Experimental results

As measured, Zn (for Zn, in the basal plane) is found to have an activation energy of diffusion of 1 eV.
As measured, Mg (hexagonal, for Mg, in the basal plane) is found to have an activation energy of diffusion of 1.4 eV.
Mo (Im-3m, bcc, first term of two-exponential fit, for Mo, 1363 to 2723 K) was studied experimentally, and its activation energy of diffusion equals 4.5 eV.
As measured, Al2O3 (for Al) is found to have an activation energy of diffusion of 4.9 eV.
Fe2.993O4 (Fd-3m, magnetite, inverse spinel, constant composition, migration enthalpy only, for Fe) was studied experimentally, and its activation energy of diffusion equals 2.4 eV.
W (bcc, for W) was studied experimentally, and its activation energy of diffusion equals 5.6 eV.
As measured, YBa2Cu3O7 (oxygen-deficient, for O) is found to have an activation energy of diffusion of 1 eV.
Sn (I41/amd, β (body-centered tetragonal), for Sn, along c) was studied experimentally, and its activation energy of diffusion equals 1.1 eV.
Ni (dilute solute, chemical diffusion, for Al) was studied experimentally, and its activation energy of diffusion equals 2.8 eV.
Fe0.745Al0.255 (Pm-3m, B2, for Fe) was studied experimentally, and its activation energy of diffusion equals 2.4 eV.
As measured, CdTe (at maximum Cd pressure, for In, 873 to 1173 K) is found to have an activation energy of diffusion of 1.5 eV.
As measured, Ti (dilute, for Fe, 1177 to 1557 K) is found to have an activation energy of diffusion of 1.4 eV.
SiO2 (amorphous, film, Ga2O3 vapour source, H2+N2, for Ga, 1373 to 1523 K) was studied experimentally, and its activation energy of diffusion equals 4.2 eV.
As measured, W (bcc, mean of literature values, for W) is found to have an activation energy of diffusion of 6 eV.
As measured, Si (for Er) is found to have an activation energy of diffusion of 5.1 eV.
PbS (for Cu) was studied experimentally, and its activation energy of diffusion equals 0.31 eV.
Fe (fcc, for Ni) was studied experimentally, and its activation energy of diffusion equals 2.8 eV.
ZnTe (self-diffusion, Zn pressure 0.10 atm, for Zn, 1033 to 1133 K) was studied experimentally, and its activation energy of diffusion equals 2 eV.
Cu2O (in growing oxide scale on Cu, with vacancy concentration gradient, for Cu, 1073 to 1273 K) was studied experimentally, and its activation energy of diffusion equals 1.6 eV.
As measured, In2O3 (film, film on InSb, for In, 581 to 680 K) is found to have an activation energy of diffusion of 1.4 eV.
As measured, Ge (for Fe, 973 to 1173 K) is found to have an activation energy of diffusion of 1.1 eV.
Al (film, for Si, 618 to 904 K) was studied experimentally, and its activation energy of diffusion equals 1.3 eV.
As measured, NaCl (vacancy-pair contribution only, for Cl) is found to have an activation energy of diffusion of 2.6 eV.
As measured, Si (for K, 1103 to 1373 K) is found to have an activation energy of diffusion of 0.88 eV.